MgSiN2 is characterized by a band gap of approximately 5.6 eV. Cu2MgSiS4 has a band gap of 3.2 eV.